Experiment gives FeSe0.5Te0.5 (film, 150 nm film on lanthanum aluminate) a superconducting temperature of 19 K.

Experiment gives Cr3Ru (Pm-3n, A15, annealed) a superconducting temperature of 3.3 K.

Experiments find that UBe12.91B0.09 (polycrystal) has a superconducting temperature of 0.8 K.

Experiment gives GaV4.5 a superconducting temperature of 9.15 K.

Experiment gives NbN (12.8 wt% N) a superconducting temperature of 15.2 K.

Experiments find that LaIrSi3 (bulk transition) has a superconducting temperature of 0.72 K.

Experiment gives La1.85Sr0.15CuO4 (maximum vs doping, x approx 0.15) a superconducting temperature of 39 K.

Experiments find that Ti (film, ion-beam sputtered with Xe, gas incorporated) has a superconducting temperature of 2.52 K.

Experiments find that LaIrSi2 (CeNiSi2 type, oC16) has a superconducting temperature of 2.03 K.

Experiments find that Cu3Sn has a superconducting temperature of 1.31 K.

Experiments find that Mo (zero-disorder value) has a superconducting temperature of 0.92 K.

Experiment gives V (film, epitaxial film) a superconducting temperature of 5.4 K.

Experiment gives Nb (amorphous, film, approximate value, cryoquenched film) a superconducting temperature of 6 K.

Experiments find that CMo0.2Ta0.8 has a superconducting temperature of 7.5 K.

Experiment gives Ti0.5Nb0.5 (approximate) a superconducting temperature of 9.9 K.

Experiments find that W2C has a superconducting temperature of 2.74 K.

Experiment gives SmBa2Cu3O7 (zero resistance) a superconducting temperature of 82 K.

Experiments find that Zr (zero field) has a superconducting temperature of 0.75 K.

Experiments find that TlBa2Ca2Cu3O9 (tetragonal, slight oxygen excess) has a superconducting temperature of 123 K.

Experiment gives Tl2Ba2CaCu2O8 (nominal oxygen content) a superconducting temperature of 106 K.

Experiment gives Nb (film, vapour-quenched disordered film, not bulk) a superconducting temperature of 6 K.

Experiments find that InSb (white tin type, metastable metallic form, retained from high pressure) has a superconducting temperature of 2.1 K.

Experiments find that ZrRhSi (Pnma, Co2P type) has a superconducting temperature of 10.5 K.

Experiments find that Al5Nb14Ti35V5Zr41 (Im-3m, bcc) has a superconducting temperature of 4.73 K.